Measured properties

formula & method & refractive index \\
\hline
Na4Fe(CN)6(H2O)10 (at 589 nm, monoclinic, greatest principal value) & experiment & 1.544 \\
BaB2O4 (at 1060 nm, along c) & experiment & 1.54 \\
LiNbO3 (R3c, at 632.8 nm, along c) & experiment & 2.2082 \\
SiO2 (at 589 nm, tridymite, synthetic, orthorhombic, middle principal value) & experiment & 1.47 \\
CaAlB3O7 (at 589 nm, johachidolite, greatest principal value) & experiment & 1.726 \\
NH4Cr(SO4)2(H2O)12 (at 431 nm, alum, 280 to 287 K) & experiment & 1.4959 \\
Pt(NH3)6Cl4 (least principal value) & experiment & 1.724 \\
Na2HAsO4(H2O)7 (at 671 nm, Li light, least principal value) & experiment & 1.4587 \\
NH4ClO4 (at 486 nm, orthorhombic, greatest principal value) & experiment & 1.4931 \\
CaF2 (film, at 600 nm, e-beam evaporated film) & experiment & 1.4 \\
Zn2(AsO4)(OH) (at 589 nm, paradamite) & experiment & 1.771 \\
SiO2 (at 50000 nm, α-quartz, along c) & experiment & 2.262 \\
BN (at 500 nm, cubic, 298 K) & experiment & 2.11 \\
Na2S2O3(H2O)5 (at 589 nm, monoclinic, greatest principal value) & experiment & 1.536 \\
Nb2O5 (film, at 550 nm, dual ion beam sputtered, after annealing) & experiment & 2.2 \\
(SbO)2WO4 (P21212, at 589 nm, tungstibite, greatest principal value) & experiment & 2.58 \\
ZrSiO4 (I41/amd, at 589 nm, zircon, pure synthetic, in the basal plane) & experiment & 1.924 \\
ZnS (polycrystal, approximate, hot-pressed, infrared) & experiment & 2.25 \\
MgB2O4(H2O) (at 589 nm, orthorhombic) & experiment & 1.54 \\
LiAlSi2O6 (at 589 nm, spodumene, middle principal value) & experiment & 1.667 \\
Al2PO4(OH)3 (at 589 nm, augelite, natural crystal, White Mountain, California, middle principal value) & experiment & 1.574 \\
ZnSe (infrared window material) & experiment & 2.43 \\
Ca2Mg5Si8O22(OH)2 (at 589 nm, tremolite, natural gem material, Lelatema, Tanzania, greatest principal value) & experiment & 1.631 \\
NaAlSi3O8 (P-1, at 589 nm, albite, least principal value) & experiment & 1.529 \\
ZnSO4(H2O)7 (at 589 nm, orthorhombic, mean index, natural mineral) & experiment & 1.47 \\
ZnO (white pigment) & experiment & 2 \\
Al2SiO4F2 (at 656.3 nm, topaz, middle principal value) & experiment & 1.6154 \\
YAlO3 (at 370 nm, Ce-activated) & experiment & 1.95 \\
Nd2(MoO4)3 (C2/c, at 589 nm) & experiment & 2.005 \\
Al2O3 (at 589 nm, corundum, along c) & experiment & 1.7604 \\
Pb2SO5 (at 589 nm, lanarkite, middle principal value) & experiment & 1.99 \\
Al2SiO5 (Pnma, at 589 nm, sillimanite, natural mineral in migmatite, least principal value) & experiment & 1.657 \\